Reported measurements

| formula | static permittivity, experimental |
|---|---|
| Al2O3 (sapphire, along c) | 11.58 |
| ZnO (P63mc, wurtzite, constant stress, along a) | 9.26 |
| Ba3CoTa2O9 (ceramic, perovskite, microwave frequency) | 25 |
| NH4H2PO4 (at 1 MHz, along a, 298 K) | 55.9 |
| SiC (P63mc, 6H, 100 kHz to 1 MHz, along c, 298 K) | 10.03 |
| KB5O8(H2O)4 (orthorhombic, clamped, along x) | 5.5 |
| C (Fd-3m, diamond, labelled high frequency) | 5.7 |
| ZnSe (high frequency, clamped) | 9.1 |
| LaAlO3 (pseudo-cubic, at 6.1 GHz, pseudo-cubic axes, along [100], 298 K) | 24 |
| NaBr (Fm-3m, NaCl type) | 6.1 |
| Si3N4 (amorphous, film, CVD, 298 K) | 5.5 |
| BaTiO3 (ceramic, maximum against grain size, at 800 nm grains) | 5000 |
| GaAs (at 10 GHz, 298 K) | 13 |
| (CaTiO3)0.2(Li0.5Nd0.5TiO3)0.5(La0.3333Nd0.3333TiO3)0.3 (ceramic, microwave frequency) | 110.4 |
| ZnO (film, clamped, eps33, sputtered on Si) | 10.9 |
| AlN (P63mc, film, wurtzite, at 1 kHz, epitaxial on (0001) Al2O3, along c) | 10.7 |
| PbZr0.5Ti0.5O3 (film, approximate, MOD film on platinum, annealed at 700 C) | 300 |
| PbZr0.5Ti0.5O3 | 1800 |
| CaYAlO4 (ceramic, sintered at 1450 C) | 18.9 |
| NaNO2 (orthorhombic, eps11, unclamped, along axis 1) | 7.4 |
| BaSnO3 | 18 |
| Bi1.5ZnNb1.5O7 (film, pyrochlore, deposited at room temperature, partially nanocrystalline, approximate) | 51 |
| BaSO4 (orthorhombic, along c) | 8.5 |
| TlI | 20.4 |